- GdAlO3 (powder, Curie-Weiss fit 370-500 K, for Gd): effective paramagnetic moment (experimental) 8.52 μB
- CeNi5 (polycrystal, approximate Curie-Weiss fit above 130 K; intermediate-valence Ce, for Ce): effective paramagnetic moment (experimental) 2.6 μB
- EuHg2 (P6/mmm, AlB2 type, for Eu): effective paramagnetic moment (experimental) 8 μB
- NdNiSi2 (Cmcm, CeNiSi2 type, for Nd): effective paramagnetic moment (experimental) 3.57 μB
- ZrZn2 (per formula unit, itinerant ferromagnet, for Zr): effective paramagnetic moment (experimental) 1.35 μB
- Pr2O2Bi (polycrystal, for Pr): effective paramagnetic moment (experimental) 3.7 μB
- TbNiGe (Pnma, TiNiSi type, for Tb): effective paramagnetic moment (experimental) 8.97 μB
- HoNiSb (for Ho): effective paramagnetic moment (experimental) 10.7 μB